Measured properties

Co81Fe15Ti4 (polycrystal, for Co, 1373 to 1473 K) | measured | activation energy of diffusion 214.4 kJ/mol